Values from experiment

composition & method & melting point [°C] \\
\hline
BaTiO3 (approximate) & experiment & 1630 \\
Al18B4O33 & experiment & 1965 \\
Se & experiment & 217 \\
F5TeOSO2Cl & experiment & -66 \\